Measured properties

compound & method & bulk modulus [GPa] \\
\hline
TiO2 (P42/mnm, rutile) & experiment & 206 \\